Experimental results

composition & method & melting point [°C] \\
\hline
Rh & experiment & 1985 \\
S (monoclinic γ (S III), natural melting point, to equilibrated melt) & experiment & 103.4 \\
YbSnS3 (triclinic, incongruent) & experiment & 752 \\
NaGaI4 (β) & experiment & 214 \\
NaBr (cubic) & experiment & 747 \\
HfN & experiment & 3305 \\
HgBr2 (Cmc21, orthorhombic) & experiment & 241 \\
Eu (bcc) & experiment & 822 \\
CrCl3(H2O)6 (bright green isomer, (Cr(H2O)4Cl2)Cl.2H2O) & experiment & 95 \\
Co(NO3)2(H2O)6 & experiment & 55 \\
CaC2 & experiment & 2300 \\
Sn (β) & experiment & 231.97 \\
Na6Mg(SO4)4 & experiment & 800 \\
Pd0.919Cu0.081 (solidus) & experiment & 1480 \\
DyCl3 & experiment & 637 \\
GeBi6Te10 (trigonal, incongruent) & experiment & 570 \\
LiNO3(H2O)3 & experiment & 30 \\
Sb (gray) & experiment & 630.5 \\
K2CrO4 & experiment & 975 \\
Li (rounded to nearest 10 C) & experiment & 180 \\
TiGe2 (incongruent) & experiment & 1075 \\
BiI3 (R-3, trigonal, D0_5 type) & experiment & 408 \\
Sb2Se3 (Pnma, orthorhombic) & experiment & 617 \\
K2Mo2O7 & experiment & 500 \\